Reported measurements

Q: What Vickers hardness has been measured for Al0.97Mn0.03 (splat-cooled metastable solid solution, microhardness)?
A: 110 kgf/mm².

Q: What Vickers hardness has been measured for NbSi2?
A: 950 kgf/mm².

Task: give the experimental result for Al2SiO4F2 (topaz).
Answer: Vickers hardness 1430 kgf/mm²

Task: give the experimental result for TiN (film).
Answer: Vickers hardness 2550 kgf/mm²